Measured properties

composition & method & unit cell \\
\hline
Gd4B4O11F2 & experiment & a = 13.61 Å, b = 4.64 Å, c = 13.74 Å \\
Eu2Si2O7 (powder, type B (triclinic)) & experiment & a = 6.72 Å, b = 6.76 Å, c = 12.32 Å \\
Au5Ca (F-43m, C15b) & experiment & a = 7.75 Å \\
Mg4Al2(OH)12(CO3)(H2O)3 (P6322, quintinite-2H) & experiment & a = 10.57 Å, c = 15.14 Å \\
SmCo12B6 (R-3m, SrNi12B6 type, 298 K) & experiment & a = 9.47 Å \\
Cs2Ni(N3)4(H2O) & experiment & a = 17.34 Å, b = 11.25 Å, c = 11.29 Å \\
NiAs2 (P213, krutovite) & experiment & a = 5.79 Å \\
K2SnBr6 (Fm-3m, K2PtCl6 type) & experiment & a = 10.48 Å \\
Pb3(TeO3)2Br2 (powder, monoclinic) & experiment & a = 16.89 Å, b = 5.68 Å, c = 11.04 Å \\
SrO2(H2O2)2 (β, monoclinic) & experiment & a = 7.71 Å, b = 8.75 Å, c = 6.01 Å \\
Bi12GeO20 & experiment & a = 10.14 Å \\
Rb2Cu(SO4)2(H2O)6 & experiment & a = 9.27 Å, b = 12.37 Å, c = 6.23 Å \\
NaGaSnS4 (orthorhombic) & experiment & a = 12.53 Å, b = 23.36 Å, c = 7.03 Å \\
In (tetragonal, face-centred cell) & experiment & a = 4.59 Å, c = 4.94 Å \\
Fe2.1Si0.9O4 (Fd-3m, spinel) & experiment & a = 8.25 Å \\
B (hexagonal cell, 141 atoms) & experiment & a = 10.93 Å, c = 23.82 Å \\